For CdEr₂S₄, E_g = 1.8 eV.

What is the bandgap of cadmium germanium diarsenide? It is 0.53 eV.